Experimental results

Experiments find that Al2O3 (ceramic, 99.9% Al2O3, 1000 g load, 298 K) has a Knoop hardness of 15.2 GPa.